Q: What unit cell has been measured for Na3P3O9 (orthorhombic)?
A: a = 7.93 Å, b = 13.21 Å, c = 7.71 Å.

Task: give the experimental result for NiO (face-centred cubic).
Answer: unit cell a = 4.17 Å

Q: What unit cell has been measured for NH4MnCl3 (Pm-3m, cubic perovskite, 298 K)?
A: a = 5.04 Å.

Q: What unit cell has been measured for Ca10(PO4)6CO3 (monoclinic A-type carbonate apatite, unique axis c; typically 90-95% of theoretical CO2)?
A: c = 6.87 Å.